CsGaSnS4 (β, cubic) | measured | density 3.746 g/cm³
Au (drawn) | measured | density 19.3 g/cm³